## OsC (WC type, hexagonal, 298 K)
Lab-measured results
unit cell: a = 2.91 Å, c = 2.82 Å